When KN3 (body-centred tetragonal) is measured, the unit cell is a = 6.09 Å, c = 7.06 Å. When Pt (fcc) is measured, the unit cell is a = 3.93 Å. When Ge (P63mc, 4H, metastable) is measured, the unit cell is a = 3.99 Å, c = 13.11 Å. When TlTaWO6 (powder, pyrochlore-related, 298 K) is measured, the unit cell is a = 10.36 Å. When Sc (P63/mmc, hcp, 293 K) is measured, the unit cell is c = 5.27 Å. When MnFe2(PO4)2(OH)2(H2O)4 (earlshannonite) is measured, the unit cell is a = 9.91 Å, b = 9.67 Å, c = 5.46 Å. When BeLiP (P4/nmm, anti-PbFCl type) is measured, the unit cell is a = 3.62 Å, c = 6.03 Å. When Pb6Bi2S9 (aschamalmite) is measured, the unit cell is a = 13.72 Å. Researchers measured Ag2SO4 (H1_7 (Na2SO4 type)) and found that its unit cell is a = 5.82 Å, b = 12.65 Å, c = 10.25 Å. Researchers measured Na1.44Co(Fe(CN)6)0.76 (monoclinic, contains 7 wt% water) and found that its unit cell is a = 10.33 Å, b = 7.46 Å, c = 7.19 Å. Researchers measured VS (P63/mmc, NiAs type) and found that its unit cell is a = 3.34 Å, c = 5.79 Å. When Na0.873K0.027Ba0.1Nb0.855Sb0.045Ti0.1O3 (ceramic, tetragonal perovskite) is measured, the unit cell is a = 3.93 Å, c = 3.94 Å. Researchers measured HfEr2S5 (orthorhombic) and found that its unit cell is a = 11.44 Å, b = 7.19 Å, c = 7.68 Å. When TbNiGa4 (YNiAl4 type) is measured, the unit cell is a = 4.08 Å, b = 15.29 Å. When NiFe1.75Cr0.25O4 (Fd-3m, powder, spinel) is measured, the unit cell is a = 8.34 Å. When Ag0.52Pd0.48 (film, evaporated film annealed at 673 K, composition from X-ray fluorescence) is measured, the unit cell is a = 3.98 Å.